When Ni0.933Cr0.067 is measured, the saturation moment per atom is 0.3 μB.

Researchers measured CuFe2O4 (spinel, slow cooled) and found that its saturation moment per atom is 0.186 μB.

When LaCo4B (P6/mmm, CeCo4B type) is measured, the saturation moment per atom is 0.533 μB.

When CuCr2O4 (spinel) is measured, the saturation moment per atom is 0.0729 μB.

When Ni0.91Sn0.09 is measured, the saturation moment per atom is 0.3 μB.

When Cu2MnSn (L21, spontaneous magnetisation at 4.2 or 5 K) is measured, the saturation moment per atom is 1.03 μB.

Researchers measured CsFeF3 (6H) and found that its saturation moment per atom is 0.28 μB.

When CrMn2O4 (spinel) is measured, the saturation moment per atom is 0.154 μB.